Reported measurements

As measured, Cd (99.995%, annealed, 200 K) is found to have a thermal conductivity of 96 W/(m K).
Al (highest-purity specimen, 800 K) was studied experimentally, and its thermal conductivity equals 220 W/(m K).